Measured properties

LiIO3 (at 1064 nm, d31) was studied experimentally, and its second-harmonic coefficient equals 4.4 pm/V. KNbO3 (at 1064 nm, d15, IRE sign convention, sign disputed) was studied experimentally, and its second-harmonic coefficient equals -12.4 pm/V. KH2PO4 (d36) was studied experimentally, and its second-harmonic coefficient equals 0.4 pm/V. As measured, BiB3O6 (d23) is found to have a second-harmonic coefficient of 1.3 pm/V. As measured, CuBr (at 1064 nm, cubic, d14) is found to have a second-harmonic coefficient of -6.37 pm/V. LiIO3 (P63, d31 = d15) was studied experimentally, and its second-harmonic coefficient equals 4.4 pm/V. KNbO3 (at 1064 nm, d32, sign disputed) was studied experimentally, and its second-harmonic coefficient equals 12.9 pm/V. CdSiP2 (d36) was studied experimentally, and its second-harmonic coefficient equals 84.5 pm/V. LiGaS2 (d24, for mid-infrared use) was studied experimentally, and its second-harmonic coefficient equals 5.2 pm/V. ZnS (at 1058 nm, α (hexagonal), d33) was studied experimentally, and its second-harmonic coefficient equals 11.37 pm/V. LiGaO2 (d33) was studied experimentally, and its second-harmonic coefficient equals 0.57 pm/V. As measured, KB5O8(H2O)4 (orthorhombic, d31, at 0.5 um) is found to have a second-harmonic coefficient of 0.04 pm/V. As measured, Ca(IO3)2(H2O)6 (at 1064 nm, d33) is found to have a second-harmonic coefficient of 2.1 pm/V. KH2PO4 (at 1060 nm, d36) was studied experimentally, and its second-harmonic coefficient equals 0.435 pm/V. As measured, PbTiO3 (at 1064.2 nm, tetragonal, d31) is found to have a second-harmonic coefficient of 42.8 pm/V. AgGaSe2 (at 10600 nm, d36) was studied experimentally, and its second-harmonic coefficient equals 33 pm/V. As measured, LiNbO3 (at 1060 nm, d24) is found to have a second-harmonic coefficient of -5.5 pm/V. As measured, KB5O8(H2O)4 (d31) is found to have a second-harmonic coefficient of 0.046 pm/V. As measured, KIO2F2 (at 1064 nm, d33, sign undetermined) is found to have a second-harmonic coefficient of 2.79 pm/V. As measured, KNbO3 (orthorhombic (mm2), d33, fundamental 1064 nm where available) is found to have a second-harmonic coefficient of -21.9 pm/V. As measured, BaB2O4 (at 1064 nm, β, d33) is found to have a second-harmonic coefficient of -0.1 pm/V. KNbO3 (at 1064 nm, d33, mm2 phase) was studied experimentally, and its second-harmonic coefficient equals -19.58 pm/V. LiNbO3 (at 1064 nm, d311 (d31)) was studied experimentally, and its second-harmonic coefficient equals 4.6 pm/V. As measured, CsBe2BO3F2 (R32, d11, relative to d36(KDP) = 0.39 pm/V) is found to have a second-harmonic coefficient of 0.5 pm/V. As measured, K3Li2Nb5O15 (at 1064.2 nm, tetragonal, d31) is found to have a second-harmonic coefficient of 7 pm/V. NH4H2PO4 (at 1064 nm, d312) was studied experimentally, and its second-harmonic coefficient equals 0.45 pm/V. As measured, BeSO4(H2O)4 (at 632.8 nm, d36) is found to have a second-harmonic coefficient of 0.3 pm/V. Bi2ZnB2O7 (d33) was studied experimentally, and its second-harmonic coefficient equals 1.015 pm/V. CdSe (d31, for mid-infrared use) was studied experimentally, and its second-harmonic coefficient equals 18 pm/V. As measured, BaTiO3 (at 1064 nm, d15, 4mm phase) is found to have a second-harmonic coefficient of 17 pm/V. As measured, K3MoOS3Cl (at 1320 nm, orthorhombic, d33, magnitude; absolute sign undetermined) is found to have a second-harmonic coefficient of 5.12 pm/V. As measured, LiTaO3 (at 1058.2 nm, d22, relative to KDP d36) is found to have a second-harmonic coefficient of 1.76 pm/V.